Experimental results

Ta33.5Nb33.5Sc7.37Cr3.63Zr11Ti11 (Im-3m, bcc, arc-melted, nominal composition) | lab-measured | superconducting temperature 7.5 K
CaC6 | lab-measured | superconducting temperature 11.5 K
Zn (hcp) | lab-measured | superconducting temperature 0.825 K
Sn (tetragonal (white)) | lab-measured | superconducting temperature 3.69 K
NbTaTiZrGe | lab-measured | superconducting temperature 8.46 K
Ti0.516V0.484 | lab-measured | superconducting temperature 7.2 K
YBa2Cu3O7 (approximate, for oxygen deficiency x approaching 0) | lab-measured | superconducting temperature 90 K
Pb2Sr2Y0.5Ca0.5Cu3O8 (zero resistance; oxygen content 8+y) | lab-measured | superconducting temperature 76 K
YBa2Cu3O6.9 (zero resistance) | lab-measured | superconducting temperature 91 K
Zr (hexagonal) | lab-measured | superconducting temperature 0.65 K
Y0.7Pr0.3Ba2Cu3O7 | lab-measured | superconducting temperature 60 K
UBe13 (Fm-3c, NaZn13 type) | lab-measured | superconducting temperature 0.85 K
Bi5Tl3 | lab-measured | superconducting temperature 6.4 K
Ta (Im-3m, A2) | lab-measured | superconducting temperature 4.39 K
YBa2Cu3O7 (ceramic, onset, after fast-neutron irradiation to 8.7e17 n/cm2) | lab-measured | superconducting temperature 91 K
Tl0.8Pr0.6Sr1.6CuO5 (approximate, nominal oxygen content, oxygen deficient) | lab-measured | superconducting temperature 40 K
RuSr2GdCu2O8 (polycrystal, midpoint of broad resistive transition) | lab-measured | superconducting temperature 44.3 K
YBa0.6Sr1.4Cu3O7 (approximate Sr solubility limit, oxygen slightly below 7) | lab-measured | superconducting temperature 80 K
Mo6S8 (Chevrel phase) | lab-measured | superconducting temperature 1.6 K
MgB2 (polycrystal, onset, sample B) | lab-measured | superconducting temperature 38.9 K
Nb3Rh0.3Au0.7 (Pm-3n, Cr3Si type) | lab-measured | superconducting temperature 9.5 K
Bi2Sr1.5Ca1.5Cu2O8.19 (orthorhombic) | lab-measured | superconducting temperature 83 K
FeSe0.5Te0.5 (film, pristine film B on CeO2-buffered SrTiO3, magnetic onset at 2 Oe) | lab-measured | superconducting temperature 16.6 K
TlBa2Ca0.8Nd0.2Cu2O7 (1212) | lab-measured | superconducting temperature 100 K
RuSr2Gd0.5Eu0.5Cu2O8 (polycrystal, onset, at resistivity maximum; zero resistance slightly above 19 K) | lab-measured | superconducting temperature 41 K
B12Sc | lab-measured | superconducting temperature 0.39 K
Ta34Nb33Hf8Zr14Ti11 | lab-measured | superconducting temperature 7.3 K
Cu40Zr60 (amorphous, metallic glass) | lab-measured | superconducting temperature 1.75 K
Li2Pt3B (P4332, cubic) | lab-measured | superconducting temperature 2.5 K
Nb3Sn (polycrystal, A15, midpoint, doped with 0.3 at.% Zr) | lab-measured | superconducting temperature 17.6 K
Ti | lab-measured | superconducting temperature 0.36 K
Ca10Pt4As8(Fe1.8Pt0.2As2)5 (P4/n, whisker) | lab-measured | superconducting temperature 33 K